{"formula": "Cs4O (orthorhombic, 173 K)", "source": "measured", "unit cell": "a = 16.823 Å, b = 20.525 Å, c = 12.372 Å"}
{"formula": "MnCo2O4 (Fd-3m, spinel)", "source": "measured", "unit cell": "a = 8.27 Å"}
{"formula": "Mn0.75Pt0.25O2 (powder, orthorhombic CaCl2 type)", "source": "measured", "unit cell": "a = 4.368 Å, b = 4.519 Å, c = 2.941 Å"}
{"formula": "NaVO3 (β, metamunirite)", "source": "measured", "unit cell": "a = 14.134 Å, b = 3.648 Å, c = 5.357 Å"}
{"formula": "Zr (hexagonal)", "source": "measured", "unit cell": "a = 3.223 Å, c = 5.147 Å"}
{"formula": "ZnO (hexagonal)", "source": "measured", "unit cell": "a = 3.25 Å, c = 5.21 Å"}
{"formula": "Np (β (A25), phase stable 278 to 540 C)", "source": "measured", "unit cell": "a = 4.897 Å, c = 3.388 Å"}
{"formula": "PtSi (orthorhombic)", "source": "measured", "unit cell": "a = 5.595 Å, b = 5.932 Å, c = 3.603 Å"}
{"formula": "Ba(Co0.5U0.5)O3 ((NH4)3FeF6 type)", "source": "measured", "unit cell": "a = 8.374 Å"}
{"formula": "Th7Se12 (P63/m, Th7Se12 type)", "source": "measured", "unit cell": "a = 11.569 Å, c = 4.23 Å"}
{"formula": "SrFe12O19 (P63/mmc, magnetoplumbite, along a, 298 K)", "source": "measured", "unit cell": "a = 5.864 Å"}
{"formula": "Cd0.1Fe1.9SnS4 (Fd-3m, spinel)", "source": "measured", "unit cell": "a = 10.35 Å"}